Reported measurements

YbFeO3 by measurement -> Néel temperature 625 K
Fe3(PO4)2(OH)2(H2O)6 (ferrostrunzite) by measurement -> Néel temperature 44 K
NaVSe2 (type II, approximate; simultaneous first-order structural distortion) by measurement -> Néel temperature 50 K
TbRh2Si2 by measurement -> Néel temperature 92 K
MnF2 (P42/mnm, rutile) by measurement -> Néel temperature 67.34 K
EuNiO3 (perovskite) by measurement -> Néel temperature 220 K
Bi2Fe4O9 by measurement -> Néel temperature 256 K
USb (Fm-3m, rocksalt) by measurement -> Néel temperature 218 K
CeMo6S8 (magnetic ordering, probably antiferromagnetic) by measurement -> Néel temperature 2.8 K
Ce (complex order) by measurement -> Néel temperature 12.5 K
BiFeO3 (approximate) by measurement -> Néel temperature 640 K
CeTiO3 (perovskite) by measurement -> Néel temperature 116 K